Laboratory data

Measurements on GaN (direct) yield a band gap of 3.37 eV.

By experiment, one obtains for GaAs (0 K value of Varshni fit, 0 K) a band gap of 1.52 eV.

Measurements on ZnS (P63mc, wurtzite) yield a band gap of 3.92 eV.

Measurements on B (300 K) yield a band gap of 1.4 eV.

Measurements on SrO (Fm-3m, rocksalt) yield a band gap of 6.0 eV.

Measurements on GaAs (300 K) yield a band gap of 1.39 eV.

By experiment, one obtains for Cu2ZnSiSe4 (orthorhombic, wurtzite-derived) a band gap of 2.08 eV.

Measurements on SiC (P63mc, 8H) yield a band gap of 2.8 eV.

By experiment, one obtains for CdTe (F-43m, zincblende, direct, 298 K) a band gap of 1.49 eV.

Measurements on Cu2O (series limit of exciton peaks n = 2 to 5, optical absorption, 77 K) yield a band gap of 2.16 eV.

Measurements on BN (hexagonal, bulk) yield a band gap of 5.97 eV.

By experiment, one obtains for GaN (film, direct; epitaxial on sapphire) a band gap of 3.5 eV.